Values from experiment

| composition | bond length [Å], lab-measured |
|---|---|
| Ba2CuV2F12 (P-1, shortest, terminal F, single V octahedron, for V-F) | 1.9 |